Task: give the experimental result for TaN (δ, fcc).
Answer: melting point 2950 °C

Q: What melting point has been measured for UO2?
A: 2827 °C.

Task: give the experimental result for Dy2Ge2Se7 (congruent).
Answer: melting point 1020 °C

Task: give the experimental result for Co3Si (incongruent).
Answer: melting point 1210 °C

Q: What melting point has been measured for Sb2S3 (antimonite (stibnite))?
A: 546 °C.

Q: What melting point has been measured for RbI?
A: 643 °C.

Q: What melting point has been measured for YC2?
A: 2415 °C.

Q: What melting point has been measured for LiTaO3?
A: 1600 °C.